Na2Zn4Cr4O17(H2O)3 (specific gravity) by measurement -> density 3.24 g/cm³
PbSe (Fm-3m, halite type, X-ray density) by measurement -> density 8.285 g/cm³
Lu1.8Y0.2SiO5 (Ce-doped) by measurement -> density 7.1 g/cm³
Zn2(AsO4)(OH) (adamite, average specific gravity of natural samples) by measurement -> density 4.4 g/cm³
Cs (Im-3m, bcc) by measurement -> density 1.977 g/cm³
Pb (from specific gravity) by measurement -> density 11.37 g/cm³
Np (298 K) by measurement -> density 20.4 g/cm³
Al (dilute Al solid solution) by measurement -> density 2.7 g/cm³
KBr (Fm-3m) by measurement -> density 2.749 g/cm³
UO2 (ceramic, sintered) by measurement -> density 10.97 g/cm³
Sn (white) by measurement -> density 7.365 g/cm³
K3Fe10S14 (bartonite, tetragonal) by measurement -> density 3.31 g/cm³
BeO (fiber or wire, from specific gravity) by measurement -> density 3.03 g/cm³
Gd3Ga5O12 (garnet) by measurement -> density 7.08 g/cm³
C (graphite, theoretical density) by measurement -> density 2.22 g/cm³
Ag2Se (hi-naumannite, cubic, 443 K) by measurement -> density 7.862 g/cm³
Na2Sr2Al2(PO4)F9 (P21/c, boggildite, measured specific gravity) by measurement -> density 3.66 g/cm³
Bi2TeO5 (Aem2, smirnite) by measurement -> density 7.78 g/cm³
Pr6O11 by measurement -> density 6.83 g/cm³
NaAlSi2O6 (clinopyroxene, 298 K) by measurement -> density 3.35 g/cm³
MgSiO3 (P21/c, clinoenstatite, calculated from unit cell) by measurement -> density 3.19 g/cm³
Ga by measurement -> density 5.94 g/cm³
Gd3Sc2Ga3O12 (cubic garnet, undoped, 300 K) by measurement -> density 6.439 g/cm³
UN (Fm-3m, rock-salt, theoretical density, 298 K) by measurement -> density 14.32 g/cm³